CePd₂Ga is a metal (Eg = 0 eV). CePd₂Al₃ is metallic, so its energy gap is 0 eV.